In the laboratory, Y6(Fe0.2Mn0.8)23 (powder, relative to alpha-Fe foil, for Fe, 78 K) shows an isomer shift of -0.03 mm/s.
According to lab measurements, CoSi2 (Fm-3m, CaF2 type, against alpha-Fe, absorber convention, 57Fe probe at Co site, for Fe) has an isomer shift of -0.1 mm/s.
According to lab measurements, BaSn2O(OH)4 (relative to alpha-Sn, for Sn) has an isomer shift of 0.41 mm/s.
According to lab measurements, Ca1.5GdTh0.5ZrFe4O12 (Ia-3d, cubic garnet, relative to alpha-Fe, tetrahedral T site, for Fe) has an isomer shift of 0.19 mm/s.
In the laboratory, CuFe2O4 (cubic, against 310 stainless steel, A and B sites unresolved, for Fe) shows an isomer shift of 0.4 mm/s.
In the laboratory, (Fe0.9Al0.1)2O3 (relative to stainless steel, for Fe, 300 K) shows an isomer shift of 0.53 mm/s.
In the laboratory, Eu2O3 (153Eu 103.2 keV, against EuF3, for Eu) shows an isomer shift of -1.2 mm/s.
In the laboratory, Ba0.2La0.8CoO3 (relative to Fe metal; low-energy line, low-spin trivalent and tetravalent sites, for Fe, 721 K) shows an isomer shift of -0.06 mm/s.
In the laboratory, Co (dilute 197Au impurity in the host lattice, against metallic gold, for Au) shows an isomer shift of 5.6 mm/s.
In the laboratory, Mn1.98Fe0.02Sb (relative to metallic iron, for Fe, 80 K) shows an isomer shift of 0.6 mm/s.
In the laboratory, Sn (I41/amd, β, against room-temperature BaSnO3, for Sn, 298 K) shows an isomer shift of 2.6 mm/s.
In the laboratory, Mg0.676Fe0.521Al1.773Ti0.018O4 (Fd-3m, spinel, vs room-temperature alpha-iron; Fe2+, fitted as distribution over sites, for Fe, 150 K) shows an isomer shift of 1.1 mm/s.